{"formula": "MnAu2", "source": "measured", "Néel temperature [K]": 370}
{"formula": "BaCoO3 (hexagonal perovskite, long-range order of ferromagnetic chains)", "source": "measured", "Néel temperature [K]": 15}
{"formula": "MnF2", "source": "measured", "Néel temperature [K]": 67}
{"formula": "Er (polycrystal)", "source": "measured", "Néel temperature [K]": 86}
{"formula": "Fe0.5Cu0.5Rh2S4", "source": "measured", "Néel temperature [K]": 140}
{"formula": "BaLaFeO4 (I4/mmm, K2NiF4 type)", "source": "measured", "Néel temperature [K]": 341}
{"formula": "MnCO3", "source": "measured", "Néel temperature [K]": 32}
{"formula": "Mn3TeO6 (R-3, Mg3TeO6 type, approximate)", "source": "measured", "Néel temperature [K]": 20}
{"formula": "ZnCr2O4", "source": "measured", "Néel temperature [K]": 12}
{"formula": "NdNi2B2C", "source": "measured", "Néel temperature [K]": 4.8}
{"formula": "CeOs2Al10 (YbFe2Al10 type)", "source": "measured", "Néel temperature [K]": 28}